- Fe78Cr2P13C7 (amorphous, melt-quenched ribbon, 298 K): saturation magnetostriction (experimental) 23 10⁻⁶
- Fe0.71Al0.29 (polycrystal, untextured, slowly cooled from 750 C, 298 K): saturation magnetostriction (experimental) 13 10⁻⁶
- Fe (bcc, approximate): saturation magnetostriction (experimental) -10 10⁻⁶
- Gd3Fe5O12 (garnet, along [100], 298 K): saturation magnetostriction (experimental) 0 10⁻⁶
- Fe40Ni38Mo4B18 (amorphous): saturation magnetostriction (experimental) 12 10⁻⁶
- Fe0.879Si0.121 (polycrystal, Fe-6.5 wt% Si, rapidly quenched ribbon): saturation magnetostriction (experimental) 0.6 10⁻⁶
- Y3Fe4.2Ga0.8O12 (along [111], 77 K): saturation magnetostriction (experimental) -2.1 10⁻⁶
- Fe40Ni40B20 (amorphous, 298 K): saturation magnetostriction (experimental) 14 10⁻⁶